Reported measurements

Al (high-purity, 300 K) was studied experimentally, and its thermal conductivity equals 2.37 W/(cm K).
Pt (600 K) was studied experimentally, and its thermal conductivity equals 0.72 W/(cm K).
BaF2 (225 K) was studied experimentally, and its thermal conductivity equals 0.2 W/(cm K).
Cu (400 K) was studied experimentally, and its thermal conductivity equals 3.93 W/(cm K).
As measured, MnTe (stoichiometric, 298 K) is found to have a thermal conductivity of 0.013 W/(cm K).
GaN (film, 8e+18 carriers per cm³, n-type, HVPE film on sapphire (0001), 300 K) was studied experimentally, and its thermal conductivity equals 0.8 W/(cm K).
ThO2 (polycrystal, recommended, 99.5% pure, 98% dense, 350 K) was studied experimentally, and its thermal conductivity equals 0.115 W/(cm K).
As measured, Al2O3 (300 K) is found to have a thermal conductivity of 0.3 W/(cm K).
As measured, Pt0.8987Ir0.1013 (polycrystal, annealed) is found to have a thermal conductivity of 0.3 W/(cm K).
C (Fd-3m, diamond, 298 K) was studied experimentally, and its thermal conductivity equals 24 W/(cm K).
C (diamond, type I diamond, 298.2 K) was studied experimentally, and its thermal conductivity equals 9.07 W/(cm K).
KBr (76 K) was studied experimentally, and its thermal conductivity equals 0.14 W/(cm K).